Values from experiment

Researchers measured Bi and found that its Young's modulus is 31.38 GPa.
When Si3N4 (whiskers) is measured, the Young's modulus is 380 GPa.